Laboratory data

Researchers measured InAs0.91Sb0.09 (from longitudinal threshold on (100) surface, along [011]) and found that its longitudinal speed of sound is 4179 m/s.

Researchers measured Mg0.76Fe0.24O (ferropericlase, isotropic average from single-crystal constants) and found that its longitudinal speed of sound is 8500 m/s.

Researchers measured LiNbO3 (36° Y-cut, along 36° rotated Y-cut normal) and found that its longitudinal speed of sound is 7360 m/s.

Researchers measured Mo (Im-3m, bcc, 293.15 K) and found that its longitudinal speed of sound is 6190 m/s.

Researchers measured Co (P63/mmc, polycrystal, hcp) and found that its longitudinal speed of sound is 5798 m/s.

Researchers measured Si (along [100], 296 K) and found that its longitudinal speed of sound is 8441 m/s.

Researchers measured H2O (ice, 253 K) and found that its longitudinal speed of sound is 3840 m/s.

When Sm0.20Y0.80S (Fm-3m, polycrystal, NaCl type) is measured, the longitudinal speed of sound is 5286 m/s.

When Al2O3 (ceramic, sintered) is measured, the longitudinal speed of sound is 10600 m/s.

Researchers measured Al (mode not stated in source) and found that its longitudinal speed of sound is 6220 m/s.

Researchers measured Zn (from measured elastic properties) and found that its longitudinal speed of sound is 4170 m/s.

Researchers measured U (typical value) and found that its longitudinal speed of sound is 3400 m/s.

When Be (hexagonal, along c) is measured, the longitudinal speed of sound is 13490 m/s.

When PbS (cubic, 298 K) is measured, the longitudinal speed of sound is 4080 m/s.

Researchers measured TiSe2 (P-3m1, trigonal, along c) and found that its longitudinal speed of sound is 2740 m/s.

When Zn4Si2O7(OH)2(H2O) (hemimorphite, near b-c plane; along = direction cosines, along [-0.025,1.000,-0.003], 298 K) is measured, the longitudinal speed of sound is 6563 m/s.

Researchers measured B4C (ceramic, hot-pressed armor-grade) and found that its longitudinal speed of sound is 14080 m/s.

When BAs (F-43m, zincblende, along [111]) is measured, the longitudinal speed of sound is 8150 m/s.

Researchers measured Fe and found that its longitudinal speed of sound is 5837 m/s.

When C (Fd-3m, polycrystal, diamond, CVD diamond, along [110]) is measured, the longitudinal speed of sound is 18182 m/s.

Researchers measured Fe3O4 (Fd-3m, magnetite, average P-wave velocity of mineral) and found that its longitudinal speed of sound is 7400 m/s.

When Ge (Fd-3m, diamond, along [001], 293 K) is measured, the longitudinal speed of sound is 4914 m/s.

When Na (bcc) is measured, the longitudinal speed of sound is 3200 m/s.

Researchers measured Si (Fd-3m, diamond, along [110], 298 K) and found that its longitudinal speed of sound is 9101 m/s.

Researchers measured UPt3 (hexagonal, along c) and found that its longitudinal speed of sound is 3860 m/s.

When C (Fd-3m, diamond, natural diamond) is measured, the longitudinal speed of sound is 18000 m/s.